Se (film, simple cubic) | lab-measured | unit cell a = 2.97 Å
Te (film, hexagonal, 60 nm film, 10000 Hz vibration during deposition) | lab-measured | unit cell a = 4.459 Å, c = 5.922 Å
Ba0.95Ca0.05Ti0.95Zr0.04Sn0.01O3 (P4mm, tetragonal perovskite, coexists with orthorhombic phase, 298 K) | lab-measured | unit cell a = 4.009 Å, c = 4.037 Å
EuTiO2.93H0.07 (cubic perovskite) | lab-measured | unit cell a = 3.906 Å